Measured properties

According to lab measurements, Ni2MnAl (B2/L2_1, slow-cooled) has a Curie-Weiss temperature of 240 K. In the laboratory, TbB6 shows a Curie-Weiss temperature of -35 K.